Reported measurements

By experiment, one obtains for NpCu4Al8 (tetragonal, paramagnetic relaxation, no magnetic order by neutron diffraction, for Np, 4.2 K) a hyperfine field of 330 T.

Measurements on FeSn2 (for Fe, 300 K) yield a hyperfine field of 10.99 T.

By experiment, one obtains for SrRuO3 (perovskite, for Ru, 77 K) a hyperfine field of 31.5 T.

Measurements on Mg0.8Y0.2Fe1.933O4 (powder, spinel, octahedral B site, average of distribution, fine-grained sol-gel powder, for Fe, 10 K) yield a hyperfine field of 51.9 T.

By experiment, one obtains for Fe2O3 (R-3c, powder, hematite, for Fe, 77 K) a hyperfine field of 53 T.

By experiment, one obtains for Y3Fe5O12 (Ia-3d, garnet, octahedral site, for Fe, 298 K) a hyperfine field of 47.4 T.

Measurements on Fe3O4 (spinel, tetrahedral Fe3+, for Fe, 310 K) yield a hyperfine field of 48.9 T.

By experiment, one obtains for Fe2O3 (hematite, natural hematite within volcanic rock, near ambient temperature, for Fe) a hyperfine field of 51.9 T.